GaAs (desorption energy, for As2) by measurement -> heat of adsorption 0.38 eV
W ((111) face, single adatom binding energy, derived from desorption field relative to W adatom, for Re) by measurement -> heat of adsorption 8 eV
Mo (polycrystal, mean desorption energy from Arrhenius fit of surface lifetime, per adatom, for Cs, 930 to 1330 K) by measurement -> heat of adsorption 2.1 eV
Ag (film, desorption energy of adatom, fresh film, for Cd) by measurement -> heat of adsorption 1.6 eV
Ni ((111) face, binding energy relative to free O atom, for O) by measurement -> heat of adsorption 4.8 eV
W ((110) face, initial adsorption energy, for Ba) by measurement -> heat of adsorption 4.7 eV
Ag (for C2H4) by measurement -> heat of adsorption 0.37 eV
GaAs ((111) face, desorption energy, for Ga) by measurement -> heat of adsorption 2.5 eV
Mo (polycrystal, mean desorption energy from Arrhenius fit of surface lifetime, per adatom, for Rb, 930 to 1330 K) by measurement -> heat of adsorption 2.3 eV